- CaF2 (Fm-3m, at 248 nm, fluorite): refractive index (experimental) 1.4679
- KMgCl3(H2O)6 (at 589 nm, carnallite, anisotropic crystal): refractive index (experimental) 1.475
- Ca5Si6O16(OH)2(H2O)4 (C2221, at 589 nm, tobermorite, biaxial negative sample, middle principal value): refractive index (experimental) 1.566
- U6O17(H2O)10 (at 589 nm, ianthinite, least principal value): refractive index (experimental) 1.685
- NaFe3(PO4)2(OH)4(H2O)2 (at 589 nm, cyrilovite, along c): refractive index (experimental) 1.769
- CaCO3 (R-3c, at 198 nm, calcite, relative to air, along c): refractive index (experimental) 1.578
- Be3Al2Si6O18 (at 589 nm, beryl, mean refractive index of birefringent crystal): refractive index (experimental) 1.56
- K2S4O6 (at 589 nm, middle principal value): refractive index (experimental) 1.6057
- Mg3(NH4)2(PO3OH)4(H2O)8 (P-1, at 589 nm, hannayite, least principal value): refractive index (experimental) 1.504
- Al2Si2O5(OH)4 (at 589 nm, nacrite, single value listed for anisotropic crystal): refractive index (experimental) 1.56
- KMg3AlSi3O10F2 (at 589 nm, fluorophlogopite, synthetic mica, greatest principal value): refractive index (experimental) 1.549
- Bi12GeO20 (at 633 nm): refractive index (experimental) 2.55
- CsBr (at 10000 nm, 300 K): refractive index (experimental) 1.6625
- Na7Al(CO3)2(HCO3)2F4 (at 589 nm, barentsite, least principal value): refractive index (experimental) 1.358
- ZnS (at 10600 nm, cubic, 298 K): refractive index (experimental) 2.2
- KNO3 (rhombic, least principal value): refractive index (experimental) 1.335